Measured properties

Q: What refractive index has been measured for NaCa2(Al5Si5O20)(H2O)6 (at 589 nm, thomsonite, middle principal value)?
A: 1.5.

Q: What refractive index has been measured for Na2SO4 (thenardite, blue light, middle principal value)?
A: 1.5.

Q: What refractive index has been measured for Al6Si2O13 (at 589 nm, mullite, synthetic, middle principal value)?
A: 1.6.

Task: give the experimental result for NiCe(NO3)6(H2O)8 (at 589 nm, middle principal value).
Answer: refractive index 1.6

Q: What refractive index has been measured for Na3Mn(PO4)(CO3) (at 589 nm, sidorenkite, least principal value)?
A: 1.5.

Task: give the experimental result for Na3PO4(H2O)12 (P-3c1, at 589 nm, along c).
Answer: refractive index 1.5

Task: give the experimental result for TlCr(SO4)2(H2O)12 (at 486.1 nm, alum).
Answer: refractive index 1.5

Task: give the experimental result for Al (at 653 nm).
Answer: refractive index 1.5

Q: What refractive index has been measured for LiNbO3 (at 1064 nm, 5 mol% MgO-doped, congruent melt, Li/Nb = 0.946, in the basal plane)?
A: 2.2.

Q: What refractive index has been measured for AgGaS2 (at 600 nm, in the basal plane)?
A: 2.6.

Q: What refractive index has been measured for ZrO2 (film, approximate, at midpoint of transparency range)?
A: 2.1.

Q: What refractive index has been measured for Fe2(TeO3)2(SO4)(H2O)3 (Pna21, at 589 nm, poughite, greatest principal value)?
A: 2.

Q: What refractive index has been measured for CdS (at 1058.2 nm, along c)?
A: 2.3.

Task: give the experimental result for NH4Fe3(SO4)2(OH)6 (at 589 nm, along c).
Answer: refractive index 1.7

Q: What refractive index has been measured for Ag3SbS3 (R3c, at 671 nm, pyrargyrite, along c)?
A: 2.9.

Task: give the experimental result for KIO3 (at 589 nm, monoclinic, greatest principal value).
Answer: refractive index 1.8

Q: What refractive index has been measured for Mg7(SiO4)3F2 (at 589 nm, humite, greatest principal value)?
A: 1.6.

Q: What refractive index has been measured for LiClO4(H2O)3 (at 1064 nm, hexagonal, in the basal plane)?
A: 1.5.

Q: What refractive index has been measured for NdPO4 (P21/c, at 589 nm, monazite, natural mineral, middle principal value)?
A: 1.8.

Task: give the experimental result for CaMg0.1Fe0.9Si2O6 (C2/c, at 589 nm, hedenbergite, minor Al2O3, Fe2O3 and excess MgSiO3/FeSiO3 neglected in composition; averaged over similar samples, greatest principal value).
Answer: refractive index 1.8

Task: give the experimental result for NaK(CN)2 (at 589 nm).
Answer: refractive index 1.5

Q: What refractive index has been measured for NH4HSO4 (at 589 nm, orthorhombic, greatest principal value)?
A: 1.5.

Q: What refractive index has been measured for Pb4Cu4Cl8(OH)8(H2O) (at 589 nm, cumengite, along c)?
A: 2.

Q: What refractive index has been measured for TeO2 (P41212, at 404.7 nm, paratellurite, in the basal plane)?
A: 2.4.

Task: give the experimental result for Cu3(CO3)2(OH)2 (P21/c, at 589 nm, azurite, middle principal value).
Answer: refractive index 1.8

Q: What refractive index has been measured for HfO2 (film, at 550 nm, wavelength approximate)?
A: 1.9.

Q: What refractive index has been measured for K2Fe(SO4)2(H2O)6 (at 656 nm, middle principal value)?
A: 1.5.

Q: What refractive index has been measured for SnO2 (at 589 nm, cassiterite, in the basal plane)?
A: 2.

Task: give the experimental result for CaAl2Si3O10(H2O)3 (at 589 nm, scolecite, natural crystal, Brazil, middle principal value).
Answer: refractive index 1.5

Task: give the experimental result for SiC (6H, along c).
Answer: refractive index 2.7

Q: What refractive index has been measured for Si (infrared, rounded)?
A: 3.4.

Q: What refractive index has been measured for NaNO3 (at 589 nm, trigonal, in the basal plane)?
A: 1.6.